Measured properties

| formula | Poisson's ratio, measured |
|---|---|
| Cu (approximate typical value) | 0.33 |
| Co (α (hexagonal)) | 0.32 |